Values from experiment

formula, source, refractive index
"S (at 589 nm, least principal value)", measured, 1.9579
"Al2O3 (at 5349 nm, in the basal plane, 293 K)", measured, 1.602
"Mg3Pr2(NO3)12(H2O)24 (at 656.3 nm, hexagonal, in the basal plane)", measured, 1.5215
"Be2(PO4)(OH)(H2O)4 (at 589 nm, moraesite, least principal value)", measured, 1.462
Tl (at 633 nm), measured, 1.14
"Y2O3 (film, at 550 nm)", measured, 1.87
"Y3Al5O12 (at 694 nm, garnet)", measured, 1.829
"W (film, at 2500 nm, indicative, varies with preparation)", measured, 1.675
"As2Se3 (amorphous, at 589 nm)", measured, 3.3
"As2S3 (amorphous, at 250 nm)", measured, 2.48
"Pt (film, at 550 nm, indicative, varies with preparation)", measured, 2.131
"Ge (Fd-3m, diamond, near the band gap energy, 298 K)", measured, 4
"Al2TiO5 (at 589 nm, orthorhombic, least principal value)", measured, 2.025
"LaBO3 (at 589 nm, least principal value)", measured, 1.8
"SiO2 (quartz, visible light, rounded value)", measured, 1.5
"Mg3B7O13Cl (at 589 nm, boracite, orthorhombic, least principal value)", measured, 1.662
"SiO2 (amorphous, film, near-stoichiometric plasma-deposited oxide, approximate)", measured, 1.46
"KAlSi3O8 (C2/m, at 589 nm, orthoclase, greatest principal value)", measured, 1.5227
"GeO2 (hexagonal, quartz type, in the basal plane)", measured, 1.695
La(NO3)3(H2O)6 (greatest principal value), measured, 1.591
"MgCl2 (R-3m, at 589 nm, chloromagnesite, in the basal plane)", measured, 1.675
"LiTaO3 (wavelength within 546-633 nm, in the basal plane)", measured, 2.176
"NaSi3GaO8 (at 589 nm, greatest principal value)", measured, 1.558
"Al2O3 (R-3c, at 1.78448e+06 nm, sapphire, at 168 GHz, in the basal plane, 298 K)", measured, 3.066
"LiF (at 2000 nm, cubic, 298 K)", measured, 1.3786
"KIO3 (at 589 nm, triclinic, middle principal value, 298 K)", measured, 1.8317
"NaBSi3O8 (at 589 nm, reedmergnerite, greatest principal value)", measured, 1.573
"Y3Al5O12 (ceramic, at 880 nm, 1.0 at% Nd-doped, transparent ceramic)", measured, 1.823
"Na4P2O7(H2O)10 (at 535 nm, monoclinic, middle principal value)", measured, 1.4551
"CsEu(SO4)2(H2O)4 (P21/c, at 665 nm, greatest principal value)", measured, 1.554
"Au (film, at 700 nm)", measured, 0.13
"(NH4)4CeF8 (at 589 nm, least principal value)", measured, 1.468